- Th: transverse speed of sound (measured) 1.57 km/s
- Y3Fe5O12 (garnet, along [100], 298 K): transverse speed of sound (measured) 3.843 km/s
- ZnO (in the basal plane): transverse speed of sound (measured) 2.88 km/s
- MnO (Fm-3m, rock salt, Hill average from single-crystal constants, 296 K): transverse speed of sound (measured) 3.573 km/s
- Na0.91Ca0.09Al1.09Si2.91O8 (plagioclase, displacement along [-101], along [101]): transverse speed of sound (measured) 3.4 km/s
- SiO2 (amorphous, vitreous silica, 298 K): transverse speed of sound (measured) 3.7555 km/s
- Mo (along [100], 293 K): transverse speed of sound (measured) 3.29 km/s
- TiO2 (P42/mnm, rutile, displacement [1-10], along [110]): transverse speed of sound (measured) 3.312 km/s
- MgSiO3 (orthorhombic perovskite, Hill average from single-crystal moduli): transverse speed of sound (measured) 6.69 km/s
- ZrSiO4 (I41/amd, zircon, polarised along [100], orthogonal axes, along [011]): transverse speed of sound (measured) 4.64 km/s
- LiCl (Fm-3m, rock salt, Hill average of single-crystal constants, 295 K): transverse speed of sound (measured) 3.046 km/s
- AlAs (F-43m, zincblende, TA1 mode, along [110]): transverse speed of sound (measured) 2.89 km/s
- Ge (polarised along [001], along [110]): transverse speed of sound (measured) 3.54 km/s
- Fe2.31Mg0.36Ca0.24Mn0.12Al2Si3O12 (Ia-3d, garnet, displacement [1-10], along [110]): transverse speed of sound (measured) 4.5 km/s
- H2O (polycrystal, ice): transverse speed of sound (measured) 1.91 km/s
- CaWO4 (tetragonal, Hill average of measured adiabatic single-crystal elastic constants, 293 K): transverse speed of sound (measured) 2.472 km/s
- Cr: transverse speed of sound (measured) 4.32 km/s
- LiIn (along [100], 293 K): transverse speed of sound (measured) 2.27 km/s
- NaClO3 (along [111], 293 K): transverse speed of sound (measured) 2.52 km/s
- Al2SiO5 (Pnnm, andalusite, Voigt average of single-crystal stiffnesses): transverse speed of sound (measured) 5.651 km/s
- MgO (Fm-3m, polycrystal, rock salt): transverse speed of sound (measured) 6.04 km/s
- MnP (polarised along a, along c, 296 K): transverse speed of sound (measured) 4.21 km/s
- ZnSe (along [111], 300 K): transverse speed of sound (measured) 2.19 km/s
- RbCl (Fm-3m, polycrystal, B1): transverse speed of sound (measured) 1.62 km/s
- MgO (periclase, VRH aggregate from single-crystal moduli, 298 K): transverse speed of sound (measured) 6.05 km/s
- Na0.42Ca0.58Al1.58Si2.42O8 (plagioclase, displacement along [1-10], along [110]): transverse speed of sound (measured) 4.14 km/s
- CsI (polarised along [1-10], along [110], 293 K): transverse speed of sound (measured) 1.39 km/s
- Pt: transverse speed of sound (measured) 1.72 km/s
- KMnF3 (polycrystal, perovskite structure): transverse speed of sound (measured) 3.08 km/s
- Na (along [100], 210 K): transverse speed of sound (measured) 2.41 km/s
- Ho: transverse speed of sound (measured) 1.7 km/s
- NaBrO3 (cubic, Hill average of single-crystal constants, adiabatic, 298 K): transverse speed of sound (measured) 2.235 km/s